Reported measurements

In the laboratory, Gd (P63/mmc, α (hcp, A3), to α-Sm type) shows a transition pressure of 1.5 GPa.

In the laboratory, Dy (hR24-Pr type, to mC4-Ce type, 298 K) shows a transition pressure of 82 GPa.